Laboratory data

KAlSiO4 (at 589 nm, kaliophilite, single tabulated index) by measurement -> refractive index 1.532
LiAlSi2O6 (at 589 nm, spodumene) by measurement -> refractive index 1.67
K2CuCl4(H2O)2 (at 687 nm, in the basal plane) by measurement -> refractive index 1.6311
SiC (F-43m, 3C) by measurement -> refractive index 2.66
K2(UO2)2(Si2O5)3(H2O)4 (at 589 nm, weeksite, least principal value) by measurement -> refractive index 1.596
Al7O3(BO3)(SiO4)3 (Pnma, at 589 nm, dumortierite, greatest principal value) by measurement -> refractive index 1.7229
Pb3(CO3)2(OH)2 (powder, white lead pigment) by measurement -> refractive index 2
NiF2 by measurement -> refractive index 1.56
MgSiO3 (at 589 nm, enstatite (orthorhombic), natural colourless gem, Mg-rich, least principal value) by measurement -> refractive index 1.658
CuTeO3(H2O) (at 589 nm, graemite, middle principal value) by measurement -> refractive index 1.96
SiO2 (amorphous, film, typical passivation layer) by measurement -> refractive index 1.455
SiO2 (amorphous, at 1550 nm) by measurement -> refractive index 1.44
BaAl2Si3O10(H2O)4 (P-421m, at 589 nm, edingtonite, tetragonal, natural mineral, Ice River, minor K, Na, greatest principal value) by measurement -> refractive index 1.545
W (at 589.3 nm) by measurement -> refractive index 3.46
Au (film, at 500 nm, 298 K) by measurement -> refractive index 0.84
NaAlSi2O6 (at 589 nm, jadeite, single value) by measurement -> refractive index 1.66
As2O3 (at 589 nm, greatest principal value) by measurement -> refractive index 2.01
ZnS (at 650 nm, cubic) by measurement -> refractive index 2.346
Al2O3 (R-3c, at 671 nm, sapphire, in the basal plane) by measurement -> refractive index 1.7643
FeSiO3 (Pbca, at 589 nm, ferrosilite, middle principal value) by measurement -> refractive index 1.765
BaVO(SiO3)2 (Ama2, at 589 nm, suzukiite, natural, contains about 3.2% SrO, middle principal value) by measurement -> refractive index 1.739
BaAl2Si3O10(H2O)4 (P21212, at 589 nm, edingtonite, orthorhombic, natural mineral, Böhlet Mine, greatest principal value) by measurement -> refractive index 1.557
Sb2O3 (at 589 nm, cation coordination 6, mean if anisotropic) by measurement -> refractive index 2.29
NH4Cr(SO4)2(H2O)12 (at 718 nm, alum, 280 to 287 K) by measurement -> refractive index 1.4791